{"formula": "Pb6(CrO4)3(CO3)O2 (beresowite)", "source": "measured", "density [g/cm³]": 6.69}
{"formula": "Na3Mg(PO4)(CO3) (P21/m, bradleyite)", "source": "measured", "density [g/cm³]": 2.734}
{"formula": "KMnY3F12 (tetragonal)", "source": "measured", "density [g/cm³]": 5.11}
{"formula": "BaSm2Se4 (Pnma, CaFe2O4 type)", "source": "measured", "density [g/cm³]": 6.02}
{"formula": "Mn2GaC (P63/mmc, theoretical density from lattice parameters)", "source": "measured", "density [g/cm³]": 6.96}
{"formula": "Sn (298 K)", "source": "measured", "density [g/cm³]": 7.17}
{"formula": "Ag2HgI4 (α, tetragonal)", "source": "measured", "density [g/cm³]": 6.02}
{"formula": "CaNb2O6", "source": "measured", "density [g/cm³]": 4.76}
{"formula": "PuBi (Fm-3m, NaCl type)", "source": "measured", "density [g/cm³]": 11.62}
{"formula": "HgO (montroydite, orthorhombic)", "source": "measured", "density [g/cm³]": 11.14}
{"formula": "Ba2Al4Si6O20(H2O)8 (P222, edingtonite)", "source": "measured", "density [g/cm³]": 2.75}
{"formula": "NH4VO3 (orthorhombic)", "source": "measured", "density [g/cm³]": 2.33}
{"formula": "MoC (fcc)", "source": "measured", "density [g/cm³]": 9.15}
{"formula": "InAs (300 K)", "source": "measured", "density [g/cm³]": 5.667}
{"formula": "KBF4", "source": "measured", "density [g/cm³]": 2.5}
{"formula": "AmH2 (298 K)", "source": "measured", "density [g/cm³]": 10.6}